Measured properties

[experimental] CrCl3 (monoclinic, 298 K): formation enthalpy = -570.3 kJ/mol
[experimental] HBO2 (cubic, 298 K): formation enthalpy = -804.03 kJ/mol
[experimental] Ca2Pb: formation enthalpy = -190 kJ/mol
[experimental] Mn3O4 (tetragonal, 298 K): formation enthalpy = -1387 kJ/mol
[experimental] PbO2 (298 K): formation enthalpy = -274.6 kJ/mol
[experimental] DyCl3 (Cmcm, γ, PuBr3 type, 298 K): formation enthalpy = -977 kJ/mol
[experimental] Mg2Ge (cubic, 298 K): formation enthalpy = -115.2 kJ/mol
[experimental] Mo3Si (298 K): formation enthalpy = -125.2 kJ/mol
[experimental] MnCl2 (298 K): formation enthalpy = -483.8 kJ/mol
[experimental] NaCl (Fm-3m, halite, 298 K): formation enthalpy = -411.15 kJ/mol
[experimental] Ir2S3 (298 K): formation enthalpy = -244.5 kJ/mol
[experimental] CdS (hexagonal): formation enthalpy = -161.9 kJ/mol
[experimental] NaHS (298 K): formation enthalpy = -236.4 kJ/mol
[experimental] NiS (millerite, 298.15 K): formation enthalpy = -84.868 kJ/mol
[experimental] NaF: formation enthalpy = -572.3 kJ/mol
[experimental] WCl2O2: formation enthalpy = -791 kJ/mol
[experimental] CoSO4 (rhomb, 298 K): formation enthalpy = -888.3 kJ/mol
[experimental] PbS (galena): formation enthalpy = -97.7 kJ/mol
[experimental] Ba2SrUO6 (perovskite type, 298.15 K): formation enthalpy = -3257.3 kJ/mol
[experimental] MnCl2 (298 K): formation enthalpy = -466.9 kJ/mol
[experimental] CaSiO3 (wollastonite, 298 K): formation enthalpy = -1630 kJ/mol
[experimental] Cd(OH)2 (298 K): formation enthalpy = -557.4 kJ/mol
[experimental] GeO2 (298 K): formation enthalpy = -551 kJ/mol
[experimental] BaSiF6: formation enthalpy = -2952 kJ/mol